## ZnSe (film, sputtered, 351 nm thick, ellipsometry)
Measured results
optical gap: 2.64 eV

## V3.53MoO11.825 (film, mixed oxide film, 10 nm grains, optical absorption extrapolation)
Measured results
optical gap: 2.32 eV

## Bi2Ti4O11 (powder, monoclinic, UV-Vis diffuse reflectance)
Measured results
optical gap: 3.24 eV

## ZnO (P63mc, film, wurtzite, Al-doped, 2.5 at.% Al, optical transmission)
Measured results
optical gap: 3.28 eV

## CuInSe2 (film, Cu-rich film, optical transmission)
Measured results
optical gap: 0.99 eV

## (InSb)0.90(ZnTe)0.10 (film, cubic, polycrystalline film, optical absorption)
Measured results
optical gap: 0.38 eV

## ZnS (film, cubic, direct; Zn-rich film, substrate at 300 K, Tauc plot, 298 K)
Measured results
optical gap: 3.52 eV

## Se (trigonal, approximate, edge at absorption coefficient 1e5 cm-1)
Measured results
optical gap: 2.0 eV

## Ga2O3 (β, direct absorption edge, E parallel to b, undoped (001) substrate, polarized transmittance, along b, 298 K)
Measured results
optical gap: 4.7 eV

## ZnS (powder, direct-gap Tauc plot, hydrothermal microspheres, UV-vis diffuse reflectance)
Measured results
optical gap: 3.39 eV

## Nd0.85K0.15MnO3 (Pnma, film, direct allowed, optical transmission, 298 K)
Measured results
optical gap: 1.65 eV

## TiO2 (P42/mnm, rutile, indirect edge, E parallel to c, electroreflectance, along c, 80 K)
Measured results
optical gap: 3.01 eV

## Fe2O3 (film, α (hematite), spray-pyrolysed film)
Measured results
optical gap: 2.3 eV

## Cs2Hg6S7 (direct allowed, extrapolated from alpha^2 plot, optical absorption)
Measured results
optical gap: 1.63 eV

## La2GeSe5
Measured results
optical gap: 1.7 eV

## AgBr (mostly optical data, may exceed electronic gap)
Measured results
optical gap: 2.8 eV

## AlN (P63mc, wurtzite, spectroscopic ellipsometry, 300 K)
Measured results
optical gap: 6.13 eV

## PbGeO3 (powder, flower-like microstructures of nanorods 100-300 nm wide, optical absorption edge)
Measured results
optical gap: 3.94 eV

## Al2Se3 (α, 300 K)
Measured results
optical gap: 3.1 eV

## Li3GaN2 (optical absorbance)
Measured results
optical gap: 4.15 eV

## GaN (P63mc, wurtzite, highly doped, raised by Moss-Burstein shift, low temperature, optical transmission)
Measured results
optical gap: 3.56 eV

## TiO2 (I41/amd, film, anatase, undoped, plasma electrolytic oxidation coating)
Measured results
optical gap: 3.01 eV

## NaBrO3 (P213, fundamental absorption, indirect transitions, optical absorption)
Measured results
optical gap: 4.85 eV

## TiO2 (film, anatase, direct, from squared SPV spectrum, reactively sputtered, surface photovoltage spectroscopy)
Measured results
optical gap: 3.28 eV